Reported measurements

[measured] Ti0.5Nb0.5S2 (hexagonal): unit cell = a = 3.37 Å, c = 5.78 Å
[measured] K6LiFe24S26Cl (Pm-3m, powder): unit cell = a = 10.36 Å
[measured] Sr10(PO4)6Cl2 (P63/m, apatite): unit cell = c = 7.21 Å
[measured] LiMnO2 (monoclinic): unit cell = a = 5.44 Å, b = 2.81 Å, c = 5.39 Å
[measured] SrMoO3 (cubic perovskite): unit cell = a = 3.98 Å
[measured] Ni3S4 (Fd-3m, spinel): unit cell = a = 9.5 Å
[measured] Nb2C (orthorhombic, Pna): unit cell = a = 10.92 Å, b = 4.97 Å, c = 3.09 Å
[measured] Ge4S6Br4 (triclinic): unit cell = c = 10.11 Å
[measured] K3Bi (P63/mmc, LT, Na3As type): unit cell = a = 6.19 Å, c = 10.96 Å
[measured] Cs2Mo6Se6 (P63/m): unit cell = a = 9.54 Å
[measured] CuAs2O4 (P42/mbc, trippkeite): unit cell = a = 8.59 Å, c = 5.57 Å
[measured] ZnO (powder, commercial reference powder): unit cell = a = 3.25 Å, c = 5.21 Å
[measured] Ba0.4Sr0.6TiO3 (film, near-epitaxial PLD film on SrTiO3): unit cell = c = 4.09 Å
[measured] La0.45Nd0.05Ca0.5MnO3 (polycrystal): unit cell = a = 5.41 Å, b = 7.65 Å, c = 5.42 Å
[measured] PbSO4 (anglesite, orthorhombic): unit cell = c = 5.4 Å
[measured] ZrO2 (tetragonal): unit cell = a = 3.64 Å, c = 5.27 Å
[measured] PuBr3 (PuBr3 type): unit cell = a = 12.64 Å, b = 4.1 Å, c = 9.15 Å
[measured] YbFeCoO4 (R-3m, (1,1)-type): unit cell = a = 3.43 Å
[measured] La2GeS5 (monoclinic, La2GeS5 type, monoclinic angle is gamma (unique axis c)): unit cell = a = 7.89 Å
[measured] CuV2S4 (powder, orthorhombic CDW phase, distorted spinel, average structure of incommensurately modulated phase, 70 K): unit cell = a = 6.95 Å, b = 6.94 Å, c = 9.8 Å
[measured] ZnMnCrO4 (tetragonal distorted spinel): unit cell = a = 5.82 Å, c = 8.63 Å
[measured] Bi2Sr2CaCu2O8 (I4/mmm, 2212 tetragonal, oxygen content 8+delta): unit cell = a = 3.82 Å, c = 30.6 Å
[measured] Al2Cu (θ (tetragonal)): unit cell = a = 6.07 Å, c = 4.87 Å
[measured] As14Mg14Pt72 (P4/mmm, powder, TlAsPd5 type): unit cell = a = 3.91 Å, c = 6.89 Å
[measured] Fe2P: unit cell = a = 5.85 Å, c = 3.45 Å
[measured] LaNi4B (298 K): unit cell = a = 5.12 Å, c = 7 Å
[measured] PrP5O14 (monoclinic I): unit cell = c = 13.02 Å
[measured] NaAlSi3O8 (low albite): unit cell = a = 8.14 Å, b = 12.79 Å, c = 7.16 Å
[measured] H2SO4(H2O): unit cell = a = 8.16 Å, b = 6.98 Å, c = 6.96 Å
[measured] Si0.238V0.760La0.002 (Pm-3n, A15): unit cell = a = 4.73 Å
[measured] Co (Fm-3m, β, fcc, extrapolated to room temperature, 298 K): unit cell = a = 3.54 Å
[measured] Tl2SrFe(NO2)6 (J2_1 or related cubic structure): unit cell = a = 10.42 Å